TiFe2O4 (Fd-3m, at 589 nm, ulvospinel) | measured | reflectance 16.35 %